The energy gap of Zn0.5Mg0.5Ga2O4 is 4.75 eV. Zinc tin antimonide is a narrow-gap material whose energy gap is 0.4 eV. Zn4B6O13 has a 5.8 eV energy gap. Zinc indium selenide is a semiconductor with an energy gap of around 1.82 eV.